Mn4N (ε, non-collinear spin structure) | measured | magnetic order ferrimagnetic
ErMo6Se8 (Chevrel phase, complex magnetic structure) | measured | magnetic order antiferromagnetic
Ba2PrRuO6 (double perovskite, type I) | measured | magnetic order antiferromagnetic
MnSnCu2 (nominal composition) | measured | magnetic order ferromagnetic
Gd2CuO4 | measured | magnetic order antiferromagnetic
Tb2Ir2O7 (Fd-3m, pyrochlore) | measured | magnetic order antiferromagnetic
Co (bcc) | measured | magnetic order ferromagnetic
Fe0.491Rh0.509 | measured | magnetic order antiferromagnetic